Researchers measured Sb2S3 (Pnma, orthorhombic) and found that its Debye temperature is 310 K.
Researchers measured C8K and found that its Debye temperature is 374 K.